## Fe (α, for C)
Lab-measured results
diffusion prefactor D0: 0.023 cm²/s